Measured properties

| compound | refractive index, experimental |
|---|---|
| Na2SO4 (at 589 nm, thenardite, greatest principal value) | 1.5 |
| Cu (film, at 7000 nm) | 5.2 |
| V (at 2000 nm, bulk sample) | 2.1 |
| Ca2Al2SiO7 (at 589 nm, gehlenite, in the basal plane, 298 K) | 1.7 |
| Si (amorphous, film, at 2000 nm, 300 K) | 3.7 |
| CuCl2(H2O)2 (at 589 nm, eriochalcite, least principal value) | 1.6 |
| CsH2AsO4 (at 1064.2 nm, in the basal plane, 298 K) | 1.6 |
| FeWO4 (at 671 nm, ferberite, Li line) | 2.4 |
| KTa0.65Nb0.35O3 | 2.3 |
| Al2Si2O5(OH)4 (powder, kaolinite, china clay) | 1.6 |
| CaSi6Al2O16(H2O)7 (at 589 nm, stilbite, least principal value) | 1.5 |
| Mn3B2O6 (Pnnm, at 589 nm, jimboite, middle principal value) | 1.8 |
| CaMoO4 (at 404.66 nm, in the basal plane, 292.65 K) | 2 |
| Al2O3 (R-3c, at 500 nm, sapphire, along c, 298 K) | 1.8 |
| Cu(UO2)2(AsO4)2(H2O)12 (at 589 nm, zeunerite, along c) | 1.6 |
| LiNbO3 (at 546.08 nm, grown from congruent melt, Li/Nb = 0.946, along c, 293 K) | 2.2 |
| BaTiO3 (ferroelectric perovskite, in the basal plane) | 2.4 |
| Mg0.3Fe0.7SiO3 (at 589 nm, clinoenstatite-clinoferrosilite clinopyroxene, synthetic, least principal value) | 1.7 |
| BP (F-43m, zincblende, visible range) | 3.1 |
| CaAl2(PO4)2(OH)2(H2O) (at 589 nm, gatumbaite, middle principal value) | 1.6 |
| Ge (at 3500 nm, 293 K) | 4 |
| Al2O3 (at 735 nm, sapphire, Ti-doped) | 1.8 |
| MgAl2O4 (Fd-3m, at 589 nm, spinel, made from fusion) | 1.7 |
| Nd2O3 (film, at 550 nm, substrate at 30 C) | 1.8 |